Reported measurements

Q: What density has been measured for Fe?
A: 7820 kg/m³.